Q: What unit cell has been measured for Li0.5Mn0.25Ga2.25O4 (spinel-type, cubic, 1:3 octahedral cation order)?
A: a = 8.25 Å.